Measured properties

PbSe (Fm-3m, NaCl type, 298 K) by measurement -> hole mobility 770 cm²/(V s)
ZnO (film, 2.4e+18 carriers per cm³, p-type, N-doped) by measurement -> hole mobility 4.29 cm²/(V s)
CdTe (impurity concentration 1e14 cm-3, 300 K) by measurement -> hole mobility 100 cm²/(V s)
ZnO (film, 9e+16 carriers per cm³, p-type, N-doped, homoepitaxial MBE film, Hall) by measurement -> hole mobility 2 cm²/(V s)